Values from experiment

Sn (white tin, tetragonal, 288 K) | experimental | elastic constant C12 61.56 GPa
K | experimental | elastic constant C12 3.153 GPa
NaCl (halite, 298 K) | experimental | elastic constant C12 12.8 GPa
UO2.23 (cubic, 298 K) | experimental | elastic constant C12 121 GPa